Reported measurements

Task: give the experimental result for Si3N4.
Answer: Vickers hardness 3337 kgf/mm²

Q: What Vickers hardness has been measured for Mg70Ca10Al20 (amorphous, melt-spun ribbon)?
A: 199 kgf/mm².

Q: What Vickers hardness has been measured for Fe3C (orthorhombic)?
A: 860 kgf/mm².

Q: What Vickers hardness has been measured for Pb5Sb4S11 (boulangerite)?
A: 166 kgf/mm².

Task: give the experimental result for Nb0.329Ni0.138Al0.533 (P63/mmc, polycrystal, MgZn2-type Laves, grains in multiphase alloy).
Answer: Vickers hardness 769 kgf/mm²

Q: What Vickers hardness has been measured for Pd5Sb2 (stibiopalladinite, 100 g load, natural mineral with minor Cu)?
A: 610 kgf/mm².

Task: give the experimental result for Ru (P63/mmc, hcp, annealed).
Answer: Vickers hardness 220 kgf/mm²

Q: What Vickers hardness has been measured for Pt0.936Ni0.064 (2 wt% solute, solution-treated and water-quenched)?
A: 102 kgf/mm².

Task: give the experimental result for (Co85.5Nb14.5)95B5 (amorphous).
Answer: Vickers hardness 800 kgf/mm²

Task: give the experimental result for CoO (Fm-3m, NaCl type).
Answer: Vickers hardness 315 kgf/mm²

Q: What Vickers hardness has been measured for SiC (ceramic, hot-pressed)?
A: 2500 kgf/mm².

Task: give the experimental result for Al2O3 (ceramic, 298 K).
Answer: Vickers hardness 1900 kgf/mm²

Task: give the experimental result for Nb (polycrystal, arc-cast, loads 100-5000 g).
Answer: Vickers hardness 145 kgf/mm²

Q: What Vickers hardness has been measured for Pt (293 K)?
A: 38 kgf/mm².

Task: give the experimental result for KBr (Fm-3m, NaCl structure, bulk value, 200 g load).
Answer: Vickers hardness 9 kgf/mm²

Task: give the experimental result for SiO2 (quartz, 50 g load, in the basal plane).
Answer: Vickers hardness 1103 kgf/mm²

Task: give the experimental result for Mg2Ca (573 K).
Answer: Vickers hardness 10 kgf/mm²

Task: give the experimental result for AlN (film, as-deposited aerosol-deposited layer, 50 gf load, 298 K).
Answer: Vickers hardness 1470 kgf/mm²

Task: give the experimental result for Al2O3 (R-3c, corundum).
Answer: Vickers hardness 2085 kgf/mm²

Task: give the experimental result for Bi2Te3 (tellurbismuth, natural mineral, 100 g load).
Answer: Vickers hardness 21 kgf/mm²

Task: give the experimental result for W (annealed, HV 10).
Answer: Vickers hardness 350 kgf/mm²

Task: give the experimental result for Al2O3 (ceramic, sintered, 99.5% pure, density 3.90 g/cm3).
Answer: Vickers hardness 1670 kgf/mm²

Q: What Vickers hardness has been measured for ThC (HV 0.05 microhardness)?
A: 850 kgf/mm².

Task: give the experimental result for Sc2O3 (ceramic).
Answer: Vickers hardness 900 kgf/mm²